LiMo6Se8 is a metal, with no band gap.

MoB2 has a band gap of 0 eV. It is a metal.